Values from experiment

- Ag3AsS3 (R3c, at 10600 nm, proustite, d15): second-harmonic coefficient (lab-measured) 11 pm/V
- NH4H2PO4 (at 632.8 nm, d36): second-harmonic coefficient (lab-measured) 0.57 pm/V
- Te (at 10600 nm, trigonal, d11): second-harmonic coefficient (lab-measured) 649 pm/V
- BaTiO3 (d33): second-harmonic coefficient (lab-measured) 6.7 pm/V